Experimental results

| composition | unit cell, experimental |
|---|---|
| CsGd(SO4)2(H2O)4 | a = 6.536 Å, b = 19.065 Å, c = 8.82 Å |
| TbTe3 (NdTe3 type) | a = 4.31 Å, b = 25.52 Å, c = 4.31 Å |
| Cs2AgSmCl6 (Fm-3m, elpasolite (cubic K2NaAlF6 type)) | a = 10.8 Å |
| Pb5Ag2Sb6S15 (owyheeite) | a = 22.82 Å, b = 27.2 Å |
| GdB6 (Pm-3m, CaB6 type) | a = 4.114 Å |
| Sr3Hg (Fe3C type) | a = 8.523 Å, b = 11.08 Å, c = 7.405 Å |
| Si3N4 (P63/m, β) | a = 7.603 Å, c = 2.909 Å |
| Sr(Cr0.5Os0.5)O3 (Fm-3m, (NH4)3FeF6 type) | a = 7.84 Å |
| NaNbO3 (phase III', orthorhombic, 773 K) | a = 7.861 Å, b = 7.856 Å, c = 7.861 Å |
| SiO2 (I-42d, β-cristobalite) | a = 5.07 Å, c = 7.17 Å |
| NaZn(H2O)2BP2O8(H2O) (hexagonal) | c = 15.83 Å |
| U3O8 (α, orthorhombic) | a = 6.715 Å, b = 11.96 Å, c = 4.146 Å |
| Ce3Co11B4 (P6/mmm, Ce3Co11B4 type, 298 K) | c = 9.883 Å |
| AlNH4HP3O10 | a = 11.643 Å, b = 4.918 Å, c = 8.705 Å |
| Nd2S3 (α (orthorhombic)) | a = 7.442 Å, c = 4.029 Å |
| WRh3 (P63/mmc, MgCd3 type, ordered by annealing at 1200 C) | a = 5.453 Å, c = 4.35 Å |